Experimental results

[experimental] InAs (300 K): thermal conductivity = 0.26 W/(cm K)
[experimental] Fe (500 K): thermal conductivity = 0.613 W/(cm K)
[experimental] Pt (2000 K): thermal conductivity = 0.913 W/(cm K)
[experimental] Ca0.19Ba0.81TiO3 (specimen density 5.28 g/cm3, 421.7 K): thermal conductivity = 0.03 W/(cm K)